ZnS (polycrystal, at 10600 nm, Intran 2) by measurement -> refractive index 2.1902
(N2H5)2SnF6 (at 589 nm, greatest principal value) by measurement -> refractive index 1.453
NiCO3(H2O)6 (at 589 nm, hellyerite, greatest principal value) by measurement -> refractive index 1.549
Na2SnS3(H2O)8 (at 589 nm, greatest principal value) by measurement -> refractive index 1.746